Reported measurements

## Ni78Al22 (Pm-3m, L12, complex stacking fault (CSF) on {111}, from superdislocation dissociation)
Lab-measured results
stacking-fault energy: 0.235 J/m²